Measured properties

Measurements on Sn (film, at 1500 nm, 293 K) yield a refractive index of 3.31.

Measurements on (NH4)2S2O8 (P21/c, at 589 nm, greatest principal value) yield a refractive index of 1.5866.

By experiment, one obtains for SiO2 (at 589 nm, high quartz, in the basal plane, 853 K) a refractive index of 1.5328.

Measurements on SiO2 (amorphous, film, thermal oxide grown in pure oxygen) yield a refractive index of 1.45.